Reported measurements

As measured, Pt (293 K) is found to have a linear thermal expansion coefficient of 8.8 10⁻⁶/K. As measured, ErPO4 (I41/amd, zircon, 293 to 1273 K) is found to have a linear thermal expansion coefficient of 6 10⁻⁶/K. As measured, Na (mean, mostly over 0-100 C) is found to have a linear thermal expansion coefficient of 71 10⁻⁶/K. TaC (ceramic, mean up to this temperature) was studied experimentally, and its linear thermal expansion coefficient equals 8.4 10⁻⁶/K. FeO (298 K) was studied experimentally, and its linear thermal expansion coefficient equals 12 10⁻⁶/K. BaWO4 (tetragonal, along c) was studied experimentally, and its linear thermal expansion coefficient equals 23 10⁻⁶/K. As measured, HfO2 (ceramic, monoclinic, mean up to the stated temperature) is found to have a linear thermal expansion coefficient of 6.4 10⁻⁶/K. As measured, La0.99Mg0.01Nb0.99Al0.01O4 (I41/a, tetragonal scheelite-type, average above the monoclinic-tetragonal transition; slightly oxygen-deficient (O4-delta)) is found to have a linear thermal expansion coefficient of 7.8 10⁻⁶/K. As measured, Al2O3 (in the basal plane, 273 to 600 K) is found to have a linear thermal expansion coefficient of 6.5 10⁻⁶/K. MgCO3 (magnesite, along c, 313 K) was studied experimentally, and its linear thermal expansion coefficient equals 21 10⁻⁶/K. Pt (400 K) was studied experimentally, and its linear thermal expansion coefficient equals 9.2 10⁻⁶/K. As measured, Ga (orthorhombic, along c, 293 K) is found to have a linear thermal expansion coefficient of 31 10⁻⁶/K. As measured, Ni72Al24Cr4 (293 to 1273 K) is found to have a linear thermal expansion coefficient of 16 10⁻⁶/K. Ta2O5 (film, protective dielectric coating) was studied experimentally, and its linear thermal expansion coefficient equals 2.5 10⁻⁶/K. As measured, Mo (600 K) is found to have a linear thermal expansion coefficient of 5.4 10⁻⁶/K. W (298 to 478 K) was studied experimentally, and its linear thermal expansion coefficient equals 4 10⁻⁶/K. As measured, BeO (P63mc, wurtzite, along c, 291 K) is found to have a linear thermal expansion coefficient of 5.1 10⁻⁶/K. As measured, NiCr2O4 (spinel, listed for 800 °C) is found to have a linear thermal expansion coefficient of 7.3 10⁻⁶/K. BeO (ceramic, typical value, 293 to 1273 K) was studied experimentally, and its linear thermal expansion coefficient equals 8.8 10⁻⁶/K. SiC (P63mc, 6H, in the basal plane, 700 K) was studied experimentally, and its linear thermal expansion coefficient equals 4.3 10⁻⁶/K. As measured, BeO (mean value) is found to have a linear thermal expansion coefficient of 9 10⁻⁶/K. As measured, BeO (ceramic, mean up to the upper temperature) is found to have a linear thermal expansion coefficient of 7.6 10⁻⁶/K. As measured, ZrO2 (monoclinic) is found to have a linear thermal expansion coefficient of 7.6 10⁻⁶/K. Al2O3 (R-3c, corundum, along c) was studied experimentally, and its linear thermal expansion coefficient equals 9.3 10⁻⁶/K.